The forbidden gap of calcium indium sulfide (CaIn2S4) is 1.98 eV. The forbidden gap of rubidium calcium fluoride (RbCaF3) is 10.9 eV.